Reported measurements

In the laboratory, FeSi2 (film, β, 298 K) shows a hole mobility of 450 cm²/(V s).